Measured properties

- B2MgNi2.5 (P6222, for B-B): bond length (experimental) 1.8 Å
- U (α, orthorhombic, shortest of twelve neighbour distances, for U-U): bond length (experimental) 2.8 Å
- Ba3Te2O9 (P63/mmc, powder, terminal oxygen, for Te-O): bond length (experimental) 1.9 Å
- LiNH2BH3 (Pbca, β, Li2 site, for Li-N): bond length (experimental) 2 Å
- AgI (P63mc, wurtzite, single apical bond, for Ag-I): bond length (experimental) 2.8 Å
- CaCO3(H2O)6 (C2/c, shortest Ca-O, to water oxygen, for Ca-O, 153 K): bond length (experimental) 2.4 Å
- Hg3Te2Cl2 (I213, cubic, for Hg-Te): bond length (experimental) 2.6 Å
- CdUO4 (Cmmm, powder, β, for U-O): bond length (experimental) 1.9 Å
- CsErNb6Br18 (mean within Nb6 cluster, for Nb-Nb): bond length (experimental) 3 Å
- CaPd(CN)4(H2O)5 (C1 site, uncertainty about 0.05 A, for Pd-C): bond length (experimental) 1.9 Å
- Co (α, hexagonal, for Co-Co, 293 K): bond length (experimental) 2.5 Å
- HgWO4 (shortest of distorted octahedron, for Hg-O): bond length (experimental) 2 Å
- CuSiO3(H2O) (R-3, dioptase, shortest of four Cu-O distances, for Cu-O): bond length (experimental) 1.9 Å
- Li2MnCl4 (Fd-3m, powder, inverse spinel, octahedral site shared randomly by Li and Mn, for Mn-Cl): bond length (experimental) 2.6 Å
- PuC (Fm-3m, NaCl type, for Pu-C): bond length (experimental) 2.5 Å
- Ta (Im-3m, bcc, for Ta-Ta): bond length (experimental) 2.9 Å
- Tl2Se (tetragonal, shortest Tl-Tl distance, between sheets of double layer, for Tl-Tl): bond length (experimental) 3.2 Å
- TlF (shortest bond, first listed Tl site, for Tl-F): bond length (experimental) 2.5 Å
- HgCr2S4 (Fd-3m, spinel, for Hg-S): bond length (experimental) 2.5 Å
- Fe4N (γ' antiperovskite, from lattice constant, for Fe-Fe): bond length (experimental) 2.7 Å
- SbCl3 (two longer bonds, for Sb-Cl): bond length (experimental) 2.4 Å
- Cd2Ta2O7 (Fd-3m, pyrochlore, shortest Cd-O, two of eight, for Cd-O): bond length (experimental) 2.2 Å
- KH3(SeO4)2 (mean Se-O to non-hydroxyl oxygen, HSeO4 unit, for Se-O): bond length (experimental) 1.6 Å
- Bi (R-3m, arsenic type (A7), for Bi-Bi, 298 K): bond length (experimental) 3.1 Å
- LiHf2(PO4)3 (rhombohedral NASICON, mean Li-O distance, disordered Li site, for Li-O): bond length (experimental) 2.3 Å
- N3P3Cl6 (exocyclic bond, for P-Cl): bond length (experimental) 2 Å
- H2O (ice Ih, hydrogen-bonded O-O distance, for O-O, along c, 223 K): bond length (experimental) 2.8 Å
- LiNi0.75Co0.15Mn0.1O2 (R-3m, Ni on Li 3b site, site average, for Ni-O): bond length (experimental) 2.1 Å
- FeF3 (P6/mmm, hexagonal tungsten bronze, for Fe-F, in the basal plane, 4.2 K): bond length (experimental) 1.9 Å
- NdSr2Mn2O7 (polycrystal, in-plane Mn-O(3), for Mn-O, 298 K): bond length (experimental) 1.9 Å
- KCl (for K-Cl): bond length (experimental) 3.1 Å
- Hg2SO4 (for Hg-O): bond length (experimental) 2.2 Å